ZnO (film, sputtered, highest oxygen content in plasma gas, Tauc plot) by measurement -> optical gap 3.2 eV
Si0.5C0.5 (amorphous, film, hydrogenated a-SiC:H, about 30 at.% H, Tb-doped series) by measurement -> optical gap 2.5 eV